Experiments find that ZrO2 (film, anodic oxide film) has a static permittivity of 22.2.
Experiments find that Si (at 10 GHz, substrate) has a static permittivity of 11.7.